Reported measurements

- GeSb2Te4 (reported as congruent): melting point (measured) 888 K
- Mo3Al: melting point (measured) 2422 K
- Li2SO4 (beta): melting point (measured) 1132 K
- AlP (zincblende): melting point (measured) 2803 K
- AsH3: melting point (measured) 157 K
- NH4NO3 (solid): melting point (measured) 442.6 K
- NbFe2 (P63/mmc, C14 Laves): melting point (measured) 1900 K
- Cu (Fm-3m, fcc): melting point (measured) 1358 K
- Na2MoO4 (I): melting point (measured) 960 K
- GeCl4: melting point (measured) 224 K
- H3PO4 (monoclinic): melting point (measured) 315 K
- ZrC0.85 (Fm-3m, NaCl type, congruent): melting point (measured) 3700 K
- RbI (cubic): melting point (measured) 929 K
- O2 (solid, at 1 atm): melting point (measured) 54.4 K
- Ne (solid, triple point): melting point (measured) 24.57 K
- RbBr: melting point (measured) 950 K
- YVO4 (I41/amd, Nd-doped laser crystal): melting point (measured) 2083 K
- SmAlO3 (perovskite): melting point (measured) 2373 K
- Al3Yb (incongruent (peritectic, to liquid + Al2Yb)): melting point (measured) 1253 K
- BeI2: melting point (measured) 743.15 K
- SiBr4: melting point (measured) 279 K
- SiI4: melting point (measured) 393.7 K
- Fe (freezing point, IPTS-68 scale): melting point (measured) 1811 K
- As2S3: melting point (measured) 588 K